Experimental results

Al0.996Cu0.004 (alloy, composition converted from wt%, 400 K) by measurement -> resistivity 3.95 μΩ cm